Laboratory data

In the laboratory, VC0.73 (Fm-3m, cubic B1) shows a unit cell of a = 4.131 Å.
According to lab measurements, Al (Fm-3m, fcc) has a unit cell of a = 4.043 Å.
In the laboratory, Ti2O3 (α, rhombohedral) shows a unit cell of c = 13.61 Å.
According to lab measurements, NaV2O4F has a unit cell of a = 11.318 Å, b = 3.609 Å, c = 4.802 Å.